Laboratory data

compound	unit cell (measured)
MgCO3(H2O)3 (monoclinic)	a = 12.11 Å, b = 5.365 Å, c = 7.697 Å
Ca5(PO4)3OH (P63/m, hydroxyapatite, natural mineral)	a = 9.422 Å, c = 6.88 Å
FeSe (P63/mmc, NiAs type)	a = 3.617 Å, c = 5.88 Å
CdS (P63mc, film, wurtzite, nanocrystalline film on silicon nanopillar array, undoped)	a = 4.141 Å, c = 6.761 Å
Ca3Al2(OH)12 (Ia-3d, katoite, synthetic)	a = 12.57 Å
LiTbF4 (100 K)	a = 5.181 Å, c = 10.873 Å
Fe5(PO4)4(OH)2(H2O)2 (giniite)	a = 14.253 Å, b = 5.152 Å, c = 10.353 Å
TlPbAs3S6 (edenharterite)	a = 47.45 Å, b = 15.48 Å, c = 5.85 Å
FeOOH (δ)	a = 2.94 Å, c = 4.49 Å
HoCo12B6 (R-3m, SrNi12B6 type, 298 K)	a = 9.451 Å
Cu2NiGeS4 (orthorhombic)	c = 5.227 Å
Al2O3 (powder, α)	c = 12.993 Å
MgB2 (P6/mmm, AlB2 type)	a = 3.09 Å, c = 3.53 Å
BaMoO4 (powder, tetragonal, ball-milled 30 min at 850 rpm, 27 nm crystallites)	a = 5.581 Å, c = 12.819 Å
Lu2Si2O7	a = 6.766 Å, b = 8.837 Å, c = 4.712 Å
MnO2 (ramsdellite)	a = 9.27 Å, b = 2.866 Å, c = 4.533 Å
V2O5 (film)	a = 11.449 Å
CuBiS2 (emplectite)	c = 14.55 Å
Ca3Co4O9 (ceramic, misfit-layered, b1 of two misfit sublattices)	b = 4.572 Å
CdGa2S4 (tetragonal chalcopyrite type)	a = 5.553 Å, c = 10.172 Å
HgTl2SnSe4 (tetragonal)	a = 8.041 Å, c = 6.885 Å
Ni3V2O8 (powder, orthorhombic Cmca, 298 K)	a = 5.928 Å, b = 11.384 Å, c = 8.241 Å
N2H5Br	a = 12.85 Å, b = 4.54 Å, c = 11.94 Å
Pu2Ge3 (P6/mmm, hexagonal)	a = 3.975 Å, c = 4.2 Å
PrZn (Pm-3m, CsCl type, 298 K)	a = 3.678 Å
Ba0.9La0.1MnO3 (powder, 2H hexagonal perovskite, nominal composition, minor Ba3Mn2O8 and MnO2 present, 298 K)	a = 5.7 Å, c = 4.8 Å
NbOs2 (I-43m, A12)	a = 9.655 Å
AuMn (Pm-3m, β, CsCl type)	a = 3.255 Å
NH4FeBP2O8(OH) (monoclinic)	b = 8.285 Å
RbCl (powder, cubic, 298 K)	a = 6.594 Å
BaCoO3 (hexagonal)	a = 5.652 Å, c = 4.763 Å
Cs2AgBiCl6 (double perovskite)	a = 10.777 Å